{"formula": "Sb2S3 (powder, at 671 nm, isotropic red globules, precipitated pigment)", "source": "experimental", "refractive index": 2.65}
{"formula": "SrCO3 (at 589 nm, strontianite, natural, 0.5 wt% BaO, 0.3 wt% CaO, least principal value)", "source": "experimental", "refractive index": 1.52}